Reported measurements

compound, source, electron mobility [cm²/(V s)]
"HgSe (F-43m, zinc blende, Hall, 300 K)", experimental, 15000
"InN (film, n-type, carriers 5-8e18 cm-3)", experimental, 250
"Ga2O3 (film, 8.4e+19 carriers per cm³, β, Si-doped, homoepitaxial PLD film on (010) substrate, Hall)", experimental, 22.2
"Si (highest mobility, 300 K)", experimental, 1500
"ZrS2 (P-3m1, 1.1e+18 carriers per cm³, C6 (CdI2 type), n-type, in the basal plane, Hall, 298 K)", experimental, 4.3
"CdTe (near-intrinsic impurity level, 400 K)", experimental, 750
BiI3, experimental, 680
"AlAs0.16Sb0.84 (film, 3.2e+17 carriers per cm³, n-type, Te-doped, MBE, Hall, 300 K)", experimental, 144